Reported measurements

composition & method & density [g/cm³] \\
\hline
TiO2 (P42/mnm, rutile, given as relative density) & experiment & 4.3 \\
FeAl2(PO4)2(OH)3(H2O)5 (ferrivauxite, calculated from X-ray cell) & experiment & 2.4 \\
KGaGe1.37Sn0.63Se6 (X-ray density) & experiment & 4.4 \\
ICl2SbCl6 (tetragonal, X-ray density) & experiment & 3 \\
LiCoO2 (R-3m, α-NaFeO2 type, theoretical (fully dense) value) & experiment & 5.2 \\
Sr2SiO4 (orthorhombic, 298 K) & experiment & 4.5 \\
Ni5.46GeSe2 (tetragonal, 298 K) & experiment & 7.7 \\
LaSi2 (body-centred tetragonal) & experiment & 5 \\
Si3N4 (ceramic, cutting-tool ceramic) & experiment & 3.2 \\
Ir (300 K) & experiment & 23 \\
LiAl(SiO3)2 (β-spodumene) & experiment & 2.4 \\
Al2S3 (Fd-3m, ζ, defect spinel type, stabilised with 2 at% As) & experiment & 2.8 \\
Ag2CO3 & experiment & 6.1 \\
ZrSiO4 (zircon, theoretical density) & experiment & 4.7 \\
Ni0.792Fe0.208 (80 wt% Ni) & experiment & 8.6 \\
Sr(NO2)2 & experiment & 3 \\